Values from experiment

TiN (film, approximate typical value, PVD coating) | experimental | Vickers hardness 2000 kgf/mm²
Ag | experimental | Vickers hardness 30 kgf/mm²
TiB2 (hexagonal, HV 0.05) | experimental | Vickers hardness 3400 kgf/mm²
ZrO2 (ceramic, typical engineering ceramic, HV0.5) | experimental | Vickers hardness 1250 kgf/mm²